Reported measurements

compound	electron mobility (measured) [cm²/(V s)]
In0.53Ga0.47As (pure material, 300 K)	11000
EuB6 (3.5e+19 carriers per cm³, Hall, 100 to 150 K)	300
ZnO (film, 1.5e+21 carriers per cm³, Al-doped, PLD film)	47
ScN (1.1e+20 carriers per cm³, n-type, after annealing in Mg vapour at 1000 C, Hall)	158
ZnO (film, approximate, crystalline film deposited at room temperature, Hall)	17
SiC (α, wurtzite)	500
ZnO (film, 1.2e+17 carriers per cm³, n-type, undoped, as-grown MOCVD film, Hall)	0.43
MnO (photoelectrons, undoped, approximate value, Hall, 300 K)	10
SiC (P63mc, 4H, maximum value, 300 K)	900
InSb (F-43m, zinc blende, approximate)	80000
Mg0.01Zn0.99O (P63mc, film, 2.4e+19 carriers per cm³, wurtzite, n-type, MOCVD film on sapphire)	9.33
Bi2S3 (Pnma, polycrystal, 2.6e+19 carriers per cm³, orthorhombic, n-type, doped with 0.5 wt% HfCl4, Hall, 298 K)	40.1